Values from experiment

K (atomization enthalpy at 0 K, 0 K) | experimental | cohesive energy 90 kJ/mol
Cs (atomisation enthalpy at 298 K, 298 K) | experimental | cohesive energy 78.7 kJ/mol
Ho (atomisation enthalpy at 298 K, 298 K) | experimental | cohesive energy 300.8 kJ/mol
Bi (sublimation enthalpy at 298 K, 298 K) | experimental | cohesive energy 209.6 kJ/mol